Laboratory data

[measured] Ni: heat capacity = 26.52 J/(mol K)
[measured] Se (hexagonal, 298 K): heat capacity = 25.4 J/(mol K)
[measured] Ta2O5 (298.15 K): heat capacity = 135.2 J/(mol K)
[measured] Pt (mean over 0 to 100 C, 273 to 373 K): heat capacity = 25.4 J/(mol K)
[measured] B2O3 (amorphous, 298 K): heat capacity = 62.8 J/(mol K)
[measured] Sb (standard conditions): heat capacity = 25.5 J/(mol K)
[measured] Au: heat capacity = 25.43 J/(mol K)
[measured] W: heat capacity = 25.41 J/(mol K)
[measured] Al (mean over 0-100 C, 273 to 373 K): heat capacity = 24.3 J/(mol K)
[measured] NaF: heat capacity = 49.2 J/(mol K)
[measured] Re2O7 (298 K): heat capacity = 166.34 J/(mol K)
[measured] Al (mean value from 0 C): heat capacity = 24.8 J/(mol K)